Researchers measured TiO (face-centred cubic) and found that its unit cell is a = 4.177 Å. When Cu2GeTe3 (tetragonal ZnS-type) is measured, the unit cell is a = 5.916 Å, c = 11.853 Å. When Ir2Si (Co2Si type, orthorhombic) is measured, the unit cell is a = 7.615 Å, b = 5.284 Å, c = 3.98 Å. When U6Ni (body-centered tetragonal) is measured, the unit cell is a = 10.37 Å, c = 5.21 Å.